Laboratory data

Ba0.2Sr0.8La4Ti4O15 (ceramic, at microwave frequencies) | lab-measured | static permittivity 46.1
HfO2 (film, at 1 MHz, 23 nm film, corrected for interface layer assumed SiO2) | lab-measured | static permittivity 22
AlN (P63mc, wurtzite, along c) | lab-measured | static permittivity 8.9
Na0.52Ca0.48Al1.48Si2.52O8 (plagioclase, var. andesine, at radio frequencies) | lab-measured | static permittivity 6.3
K2Mo2O7 (ceramic, triclinic, microwave frequency, sintered at 460 °C) | lab-measured | static permittivity 7.5
BaTiO3 (film, cubic, 2.7 um film deposited at 700 C, heated at 1200 C in air) | lab-measured | static permittivity 1200
CaCO3 (calcite, at 75 cm wavelength, along c) | lab-measured | static permittivity 8
AlN (P63mc, wurtzite, clamped, in the basal plane) | lab-measured | static permittivity 7.84
PbYb0.3Nb0.3Ti0.4O3 (film, epitaxial film, out-of-plane, along [111]) | lab-measured | static permittivity 1300
PbZr0.4Ti0.6O3 (film, at zero DC field, poled epitaxial film on SrTiO3 (100), along [001]) | lab-measured | static permittivity 169
ZnS (polycrystal, static (0 Hz)) | lab-measured | static permittivity 8.7
Bi1.5ZnNb1.5O7 (film, pyrochlore, grown by pulsed laser deposition at about 100 C) | lab-measured | static permittivity 70